Researchers measured Ag ((110) face, approximate value, for O2) and found that its heat of adsorption is 40 kcal/mol.